| Compound | Band-gap energy (eV) |
|---|---|
| LaMg2 | 0 |
| Mg2Cu | 0 |